Reported measurements

When Ta0.6W0.4 (polycrystal, powder metallurgy, read from smoothed curve) is measured, the Young's modulus is 290 GPa.
When Al2O3 (ceramic, commercial material, 293 K) is measured, the Young's modulus is 365 GPa.
Researchers measured Ce (fcc) and found that its Young's modulus is 30 GPa.
Researchers measured Al2O3 (ceramic, 99.7% pure, density 3.9 g/cm3) and found that its Young's modulus is 350 GPa.
Researchers measured TiO2 (film, deposited at 1e-3 mbar O2) and found that its Young's modulus is 188.8 GPa.
Researchers measured Ta (bcc, 773 K) and found that its Young's modulus is 172 GPa.
Researchers measured MgAl2O4 (ceramic, spinel, 298 K) and found that its Young's modulus is 230 GPa.
Researchers measured Ge (computed from single-crystal stiffnesses, along [011]) and found that its Young's modulus is 138 GPa.
Researchers measured Si (along [110]) and found that its Young's modulus is 167 GPa.
Researchers measured Au (fcc, maximum over crystal directions) and found that its Young's modulus is 116.7 GPa.
When BN (h-BN, 2D few-layer sheet, in the basal plane) is measured, the Young's modulus is 865 GPa.
When MgO (Irtran 5, 298 K) is measured, the Young's modulus is 332 GPa.